CrO2 (10 K) | experimental | saturation moment per atom 0.64 μB
Ba2Ni2Fe12O22 (Y-type hexagonal ferrite, 0 K) | experimental | saturation moment per atom 0.166 μB
Co (P63/mmc, hcp, magnetic easy direction, along c) | experimental | saturation moment per atom 1.715 μB
Ni0.9588Zn0.0412 (extrapolated to 0 K, 0 K) | experimental | saturation moment per atom 0.52 μB
Fe2MnSi (Fm-3m, L2_1, bulk, prepared at 900 C, 5 K) | experimental | saturation moment per atom 0.6 μB
Fe3N (average per Fe atom) | experimental | saturation moment per atom 1.51 μB
MnFe2O4 (spinel, saturation moment per formula unit) | experimental | saturation moment per atom 0.657 μB
Fe2O3 (γ, extrapolated to 0 K, 0 K) | experimental | saturation moment per atom 0.46 μB
VCo2O4 (spinel) | experimental | saturation moment per atom 0.03 μB
Gd (along c, 4.2 K) | experimental | saturation moment per atom 7.63 μB
Ho3Fe5O12 (Ia-3d, garnet, 0 K) | experimental | saturation moment per atom 0.76 μB
TbCo3B2 (at 5 T, 5 K) | experimental | saturation moment per atom 1.15 μB